Experimental results

HoFe2O4 (R-3m, (1,1)-type) | experimental | unit cell a = 3.519 Å
Pr2(SO4)3(H2O)8 (monoclinic) | experimental | unit cell c = 18.426 Å
NaSi7O13(OH)3(H2O)4 (magadiite, synthetic) | experimental | unit cell a = 7.3 Å, b = 7.28 Å, c = 15.71 Å
LiH (Fm-3m, rock-salt, tritide, 7LiT isotopic composition, 83 K) | experimental | unit cell a = 4.04 Å
ThMn12 (I4/mmm, ThMn12 type) | experimental | unit cell a = 8.74 Å, c = 4.95 Å
SrNi12B6 (R-3m) | experimental | unit cell a = 9.59 Å, c = 7.455 Å
Li1.25Al11O17.125 (P63/mmc, β-alumina, ion-exchanged) | experimental | unit cell c = 22.57 Å
Mg3Si2O5(OH)4 (parachrysotile) | experimental | unit cell a = 5.3 Å, b = 9.2 Å, c = 14.6 Å
(Fe0.9Mg0.1)2SiO4 (Fd-3m, γ (spinel), 296 K) | experimental | unit cell a = 8.223 Å
PrFe11TiN (I4/mmm, ThMn12 type) | experimental | unit cell a = 8.63 Å, c = 4.87 Å
CeCr2B6 (298 K) | experimental | unit cell a = 6.56 Å, b = 8.318 Å, c = 3.102 Å
SiO2 (P42/mnm, rutile, 300 K) | experimental | unit cell a = 4.177 Å, c = 2.665 Å
Cu2As2O7(H2O)3 (geminite) | experimental | unit cell b = 8.11 Å, c = 15.732 Å
Cu4O3 (paramelaconite, tetragonal) | experimental | unit cell a = 5.84 Å, c = 9.93 Å
U (β, tP30, above 662 °C) | experimental | unit cell a = 10.759 Å, c = 5.654 Å
EuLa2Se4 (I-43d, Th3P4 type) | experimental | unit cell a = 9.086 Å
NiSn (NiAs type) | experimental | unit cell a = 4.048 Å, c = 5.123 Å
NaVO3 (ferroelectric monoclinic, 298 K) | experimental | unit cell a = 10.494 Å, b = 9.434 Å, c = 5.863 Å
HoNi2B2C (I4/mmm, 298 K) | experimental | unit cell a = 3.527 Å
Pr26(Ni0.58Ga0.42)17 (Sm26(Co0.65Ga0.35)17 type) | experimental | unit cell a = 12.06 Å, c = 15.23 Å
Na (Fm-3m, fcc, induced by deformation at -253 C, 78 K) | experimental | unit cell a = 5.35 Å
La9.67Si5.5Mg0.5O26 (P63, powder, apatite) | experimental | unit cell a = 9.734 Å, c = 7.216 Å
CaCe2(CO3)3F2 (parisite, natural mineral with mixed rare earths, partly disordered) | experimental | unit cell a = 7.07 Å, c = 83.58 Å
Mg(UO2)2(PO4)2(H2O)10 (saléeite) | experimental | unit cell a = 6.98 Å, c = 19.813 Å